Values from experiment

When Nb2Be17 (rhombohedral) is measured, the melting point is 1705 °C. Researchers measured YAlO3 (Ce-doped scintillator) and found that its melting point is 1875 °C.